Laboratory data

Measurements on BeO (ceramic, 99.5% pure) yield a Young's modulus of 314 GPa. By experiment, one obtains for NbB2 a Young's modulus of 505 GPa.